{"formula": "Na0.76K0.04Ba0.2Nb0.72Sb0.08Ti0.2O3 (ceramic, direct-gap Tauc extrapolation, UV-visible Tauc plot)", "source": "measured", "optical gap [eV]": 3.2}
{"formula": "NiO (strong absorption edge)", "source": "measured", "optical gap [eV]": 3.8}
{"formula": "SrNbO2N (powder, perovskite, approximate value)", "source": "measured", "optical gap [eV]": 1.8}
{"formula": "ZnO (film, direct, codoped with 1% Co and 1% In, Tauc plot)", "source": "measured", "optical gap [eV]": 3.2}
{"formula": "NaNO2 (approximate, optical absorption edge, 298 K)", "source": "measured", "optical gap [eV]": 3.1}
{"formula": "SbSBr (E perpendicular to c, in the basal plane, 298 K)", "source": "measured", "optical gap [eV]": 2.3}
{"formula": "Sr0.6Ba0.4Nb2O6 (tetragonal tungsten bronze, spectroscopic ellipsometry)", "source": "measured", "optical gap [eV]": 3.9}
{"formula": "ZnO (film, direct, Al-doped (about 2% Al2O3), sputtered in Ar with 2.00% O2, Tauc plot)", "source": "measured", "optical gap [eV]": 3.1}
{"formula": "Te (crystalline phase, absorption edge, optical absorption)", "source": "measured", "optical gap [eV]": 0.3}
{"formula": "Si0.70Ge0.30 (amorphous, film, hydrogenated alloy (a-Si1-xGex:H), optical absorption)", "source": "measured", "optical gap [eV]": 1.5}
{"formula": "ZnO", "source": "measured", "optical gap [eV]": 3.4}
{"formula": "Fe2O3 (corundum, approximate value)", "source": "measured", "optical gap [eV]": 2.0}
{"formula": "SnO2 (film, direct-allowed plot, 96 nm film on quartz, UV-VIS Tauc plot)", "source": "measured", "optical gap [eV]": 3.4}
{"formula": "Cd0.99Ag0.01O (film, direct allowed Tauc fit, nominal Ag content, Tauc plot)", "source": "measured", "optical gap [eV]": 2.4}
{"formula": "ZnS (film, direct, polycrystalline chemical bath film annealed in air at 500 C, optical absorption)", "source": "measured", "optical gap [eV]": 3.8}
{"formula": "InP (amorphous, film, annealed, Tauc extrapolation)", "source": "measured", "optical gap [eV]": 1.2}